## HgBa2CaCu2O6 (Hg-1212, oxygen content nominal)
Experimental results
superconducting temperature: 127 K

## Pa
Experimental results
superconducting temperature: 0.43 K

## YBa2Cu3O7 (ceramic, orthorhombic 123, oxygen-annealed)
Experimental results
superconducting temperature: 91 K

## ErMo6Se8 (hR15)
Experimental results
superconducting temperature: 6.2 K

## BaPb0.73Bi0.27O3 (perovskite, maximum of solid solution, approximate composition)
Experimental results
superconducting temperature: 13 K

## Bi2Sr2CaCu2O8 (film, Bi-2212, annealed 870 C 1 h in air, quenched from 650 C; transition width 7 K)
Experimental results
superconducting temperature: 88 K

## Y0.6Pr0.4Ba2Cu3O7 (approximate, oxygen content 7-delta)
Experimental results
superconducting temperature: 35 K

## Hg0.6Tl0.4Ba2Ca2Cu3O8.48 (ceramic, Hg-1223, tetragonal, sintered in air, Hg-1223 dominant phase)
Experimental results
superconducting temperature: 124 K

## Ba8Si46
Experimental results
superconducting temperature: 8.1 K

## SrPd2Sb2 (P4/nmm, polycrystal, CaBe2Ge2 type, 1.4 K superconducting phase (LSP))
Experimental results
superconducting temperature: 1.4 K

## Nb3Ge (Pm-3n, film, A15, onset, sputtered, nearly stoichiometric)
Experimental results
superconducting temperature: 23 K

## La1.808Sr0.192CuO4
Experimental results
superconducting temperature: 38 K

## LuOsB2 (LuRuB2 type, oP16)
Experimental results
superconducting temperature: 2.7 K

## Ce0.2Na0.8Fe2As2 (I4/mmm, ThCr2Si2 type)
Experimental results
superconducting temperature: 26 K

## Mo3Re
Experimental results
superconducting temperature: 9.8 K

## YBa2Cu3O7 (film, approximate, mainly c-axis film on NdGaO3 (001))
Experimental results
superconducting temperature: 90 K

## Bi0.1PtSb0.9 (P63/mmc, B8_1 (NiAs type))
Experimental results
superconducting temperature: 1.5 K

## Tl2Ba2CuO6 (tetragonal, maximum reported Tc)
Experimental results
superconducting temperature: 90 K

## Ta5Mo25W15Re35Ru20 (P42/mnm, σ)
Experimental results
superconducting temperature: 6.1 K

## Ti78Nb20Ge2 (cast and cold-drawn)
Experimental results
superconducting temperature: 7.3 K

## Nb3Sn (β, sample with a = 5.2893 A)
Experimental results
superconducting temperature: 17 K

## TlBa2Ca2Cu3O9 (Tl1223, nominal parent formula)
Experimental results
superconducting temperature: 110 K

## Nb3Sn (A-15)
Experimental results
superconducting temperature: 18 K

## Nb0.85Hf0.15
Experimental results
superconducting temperature: 9.8 K

## La1.94Sr0.06CuO4 (polycrystal)
Experimental results
superconducting temperature: 11 K

## ErRh4B4 (P42/nmc, re-entrant, normal again near 0.9 K)
Experimental results
superconducting temperature: 8.7 K

## Nb3Sn (amorphous or highly disordered)
Experimental results
superconducting temperature: 3 K

## La1.8Sr0.2CuO4 (polycrystal, diamagnetic onset)
Experimental results
superconducting temperature: 36 K

## Ti0.75Nb0.25 (polycrystal, bcc, cold-worked 99.9%)
Experimental results
superconducting temperature: 7.2 K

## Y3Co
Experimental results
superconducting temperature: 0.34 K

## HoNi2B2C (I4/mmm, LuNi2B2C type)
Experimental results
superconducting temperature: 7.5 K

## Ti0.5Nb0.4Ta0.1 (bcc, quenched alloy, approximate value)
Experimental results
superconducting temperature: 9.4 K